- NbF5 (monoclinic): heat of fusion (experimental) 12 kJ/mol
- Zr: heat of fusion (experimental) 14 kJ/mol
- BeAl2O4: heat of fusion (experimental) 170 kJ/mol
- UO2: heat of fusion (experimental) 78 kJ/mol
- AlCl3: heat of fusion (experimental) 36 kJ/mol
- K2SO4: heat of fusion (experimental) 37 kJ/mol
- MgO: heat of fusion (experimental) 77 kJ/mol
- DyCl3 (monoclinic): heat of fusion (experimental) 26 kJ/mol
- AuZn: heat of fusion (experimental) 25 kJ/mol
- Li2BeF4 (R-3, phenacite type, corrected for premelting): heat of fusion (experimental) 44 kJ/mol
- HI: heat of fusion (experimental) 3 kJ/mol
- As (grey): heat of fusion (experimental) 24 kJ/mol
- K: heat of fusion (experimental) 2.4 kJ/mol
- PF5: heat of fusion (experimental) 13 kJ/mol
- Al2O3 (hexagonal): heat of fusion (experimental) 117 kJ/mol
- Ag2SeO3 (810 K): heat of fusion (experimental) 39 kJ/mol
- NaCl: heat of fusion (experimental) 29 kJ/mol
- SiO2: heat of fusion (experimental) 9.6 kJ/mol
- PH3 (I): heat of fusion (experimental) 1.1 kJ/mol
- Fe2SiO4 (fayalite): heat of fusion (experimental) 89 kJ/mol
- Pt (Fm-3m, fcc): heat of fusion (experimental) 22 kJ/mol
- SbCl3 (orthorhombic): heat of fusion (experimental) 13 kJ/mol
- B5H9: heat of fusion (experimental) 6.1 kJ/mol
- Mn: heat of fusion (experimental) 12 kJ/mol
- H2S: heat of fusion (experimental) 2.4 kJ/mol
- ICl (β): heat of fusion (experimental) 9.5 kJ/mol
- NaI (Fm-3m, rock salt (B1)): heat of fusion (experimental) 22 kJ/mol
- C2N2: heat of fusion (experimental) 8.1 kJ/mol
- H2S2: heat of fusion (experimental) 7.5 kJ/mol
- Y: heat of fusion (experimental) 11 kJ/mol
- MgO: heat of fusion (experimental) 78 kJ/mol
- AlCl3 (at triple point, 1625 mm Hg): heat of fusion (experimental) 35 kJ/mol